CrI2 (298 K) | measured | formation enthalpy -156 kJ/mol
VC (298 K) | measured | formation enthalpy -102.6 kJ/mol
NaBO2 (298 K) | measured | formation enthalpy -977 kJ/mol
SnI4 (cubic, 298 K) | measured | formation enthalpy -206.3 kJ/mol